La7Ni3 is a metal, with no gap.

LaSe is a metal (E_g = 0 eV).